Measured properties

- RbF: pressure derivative of the bulk modulus (experimental) 5.69